Measured properties

Pd(CN)2 (3d3/2, for Pd) by measurement -> core-level binding energy 344.9 eV